Measured properties

Q: What Frenkel pair formation energy has been measured for NaClO3 (for Na)?
A: 2 eV.

Task: give the experimental result for BaF2 (Fm-3m, fluorite, for F).
Answer: Frenkel pair formation energy 1.8 eV